Reported measurements

Na (Im-3m, bcc, for Na-Na, 300 K) was studied experimentally, and its bond length equals 3.71 Å.
As measured, Zn(NO3)2(H2O)4 (P21/c, N(2)-O(6) in nitrate group, for N-O) is found to have a bond length of 1.22 Å.
As measured, Zr70Ni10Au20 (amorphous, for Zr-Zr) is found to have a bond length of 3.31 Å.
As measured, Sb2O3 (senarmontite, for Sb-O) is found to have a bond length of 1.977 Å.